As measured, SnCl4(SCl4)2 is found to have a melting point of 37 °C.
As measured, LiAlSi2O6 (β-spodumene) is found to have a melting point of 1420 °C.
OsF6 was studied experimentally, and its melting point equals 34 °C.
As measured, Ca(NO3)2(H2O)4 (α, congruent, hydrate in water system) is found to have a melting point of 43 °C.
As measured, In2O3 (Ia-3, cubic bixbyite) is found to have a melting point of 1910 °C.
KH2PO4 was studied experimentally, and its melting point equals 255 °C.
As measured, Pd5As2 (congruent) is found to have a melting point of 860 °C.
BaUO3 was studied experimentally, and its melting point equals 2450 °C.
Hg3Se2Cl2 (congruent) was studied experimentally, and its melting point equals 600 °C.
Ta2Si was studied experimentally, and its melting point equals 2500 °C.
As measured, SiBrCl3 is found to have a melting point of -62 °C.
Na2Ca3Si6O16 (devitrite, incongruent) was studied experimentally, and its melting point equals 1040 °C.
Ce2O3 was studied experimentally, and its melting point equals 2040 °C.
Co (Fm-3m, fcc) was studied experimentally, and its melting point equals 1490 °C.
As measured, Li (β) is found to have a melting point of 181 °C.
Pb3Sb4S9 (incongruent) was studied experimentally, and its melting point equals 603 °C.
W (Im-3m, bcc) was studied experimentally, and its melting point equals 3370 °C.
WO2Cl2 (Immm) was studied experimentally, and its melting point equals 266 °C.
PF3S (triple point) was studied experimentally, and its melting point equals -149 °C.
Zr was studied experimentally, and its melting point equals 1830 °C.
As measured, Ti3Ir (incongruent, peritectic) is found to have a melting point of 1520 °C.
SeO2 (in sealed tube) was studied experimentally, and its melting point equals 340 °C.
As measured, NaAlSi2O6 (jadeite) is found to have a melting point of 1060 °C.
As measured, Cs2TeBr6 is found to have a melting point of 742 °C.